Laboratory data

As measured, BaAl2Si2O8 (at 535 nm, paracelsian, greatest principal value) is found to have a refractive index of 1.6.
As measured, PbMoO4 (at 633 nm, in the basal plane) is found to have a refractive index of 2.4.
ZrO2 (film, at 550 nm, ion-beam-assisted deposition, unheated substrate) was studied experimentally, and its refractive index equals 2.2.
As measured, Nb2O5 (film, at 546 nm) is found to have a refractive index of 2.2.
InSb (F-43m, sphalerite) was studied experimentally, and its refractive index equals 4.
As measured, Cu (at 827 nm) is found to have a refractive index of 0.26.
As measured, Pt (absorbing crystal) is found to have a refractive index of 2.1.
MgAl2O4 (Fd-3m, at 589 nm, spinel, natural gem) was studied experimentally, and its refractive index equals 1.7.